Values from experiment

Experiments find that Si (along [100], 298 K) has a longitudinal speed of sound of 8.4 km/s.
Experiment gives KCl (Fm-3m, polycrystal, NaCl structure, derived from elastic constants and density, VRH average) a longitudinal speed of sound of 3.9 km/s.
Experiments find that MgSiO3 (Pnma, perovskite (GdFeO3 type)) has a longitudinal speed of sound of 11 km/s.
Experiment gives MgO (Fm-3m, periclase, isotropic average from single-crystal data, 298 K) a longitudinal speed of sound of 9.7 km/s.
Experiments find that Be (isotropic) has a longitudinal speed of sound of 13 km/s.
Experiment gives Fe2SiO4 (fayalite, synthetic specimen) a longitudinal speed of sound of 6.6 km/s.
Experiment gives Bi12GeO20 (along [110], 298 K) a longitudinal speed of sound of 3.4 km/s.
Experiment gives SrTiO3 (along [111]) a longitudinal speed of sound of 8.1 km/s.
Experiment gives TiO2 (tetragonal, along [001]) a longitudinal speed of sound of 10 km/s.
Experiments find that SiO2 (amorphous, fused quartz, isotropic glass) has a longitudinal speed of sound of 6 km/s.
Experiments find that Ni80P20 (amorphous) has a longitudinal speed of sound of 5.1 km/s.
Experiment gives HgI2 (tetragonal, Hill average of single-crystal elastic constants, 293 K) a longitudinal speed of sound of 1.9 km/s.
Experiments find that SrF2 (Fm-3m, fluorite, Hill average of single-crystal constants, 298 K) has a longitudinal speed of sound of 5.2 km/s.
Experiment gives BaSO4 (barite, isotropic polycrystal average) a longitudinal speed of sound of 4.3 km/s.
Experiments find that Bi12SiO20 (298 K) has a longitudinal speed of sound of 3.8 km/s.
Experiment gives Mg2SiO4 (Pnma, olivine) a longitudinal speed of sound of 8.6 km/s.